In the laboratory, Sn (Fd-3m, diamond cubic, phase stable below 13.2 C) shows a unit cell of a = 6.491 Å.

According to lab measurements, Na0.75La0.19Ca0.06Nb0.5Ti0.5O3 (Pm-3m, isolueshite, cubic perovskite, natural specimen) has a unit cell of a = 3.909 Å.

According to lab measurements, FeO (Fm-3m, rock-salt, cubic, stoichiometric FeO, 300 K) has a unit cell of a = 4.332 Å.

In the laboratory, CoFeBO4 (warwickite type) shows a unit cell of a = 9.234 Å, b = 3.125 Å, c = 9.395 Å.

According to lab measurements, BaSe (Fm-3m, rock-salt, 298 K) has a unit cell of a = 6.6 Å.

According to lab measurements, HgS (β-HgS) has a unit cell of a = 5.852 Å.

In the laboratory, TiFe6Ge6 (P6/mmm, polycrystal, Fe3Mn4Ge6 type) shows a unit cell of a = 5.024 Å, c = 8.01 Å.

In the laboratory, NaNbO3 (phase III, orthorhombic, 803 K) shows a unit cell of a = 7.864 Å, b = 7.855 Å, c = 7.87 Å.

According to lab measurements, Mg5(OH)2(CO3)4(H2O)4 (hydromagnesite, monoclinic) has a unit cell of c = 8.42 Å.

In the laboratory, PbSeO3 (molybdomenite, monoclinic) shows a unit cell of a = 4.544 Å.

In the laboratory, NbS2Cl2 (NbS2Cl2 type, monoclinic, C2/m cell) shows a unit cell of b = 11.09 Å.

In the laboratory, Ag7.9Ge0.9P0.1S6 (orthorhombic) shows a unit cell of a = 15.108 Å, b = 7.461 Å, c = 10.571 Å.

In the laboratory, Dy2RuB6 (powder, Y2ReB6 type) shows a unit cell of a = 9.143 Å, b = 11.507 Å, c = 3.649 Å.

According to lab measurements, CaCuAlSi2O6(OH)3 (papagoite) has a unit cell of a = 12.94 Å, b = 11.52 Å, c = 4.68 Å.

In the laboratory, ZrN (Fm-3m, NaCl type) shows a unit cell of a = 4.585 Å.

According to lab measurements, Na5Zr2F13 (monoclinic) has a unit cell of a = 11.62 Å, b = 5.49 Å, c = 8.44 Å.